Measured properties

composition, source, cohesive energy [kcal/mol]
Ir (heat of sublimation), experimental, 160
CaF2 (experimental atomization energy per formula unit), experimental, 371